- FeHf2H3 (Fd-3m, Ti2Ni type, relative to alpha-Fe, for Fe, 298 K): isomer shift (measured) 0.285 mm/s
- SbF3 (relative to InSb, for Sb, 4 K): isomer shift (measured) -6 mm/s
- OsF6 (69.6 keV line of 189Os, relative to 189Ir metal source, for Os): isomer shift (measured) 0.054 mm/s
- Mg1.678Fe0.273Mn0.016Ca0.021Ti0.001Cr0.018Si1.982Al0.012O6 (orthopyroxene, relative to alpha iron, Fe2+ at M1 site, for Fe, 80 K): isomer shift (measured) 1.44 mm/s
- Co2SnTi (relative to BaSnO3 source at 4.2 K, for Sn, 4.2 K): isomer shift (measured) 1.32 mm/s
- EuTe (151Eu, Eu2+, against Eu2O3, for Eu, 80 K): isomer shift (measured) -12.71 mm/s
- Np (relative to NpO2; site with larger quadrupole interaction, for Np, 4.2 K): isomer shift (measured) -1.3 mm/s
- Ta (against W source at 300 K, for Ta): isomer shift (measured) 0.9 mm/s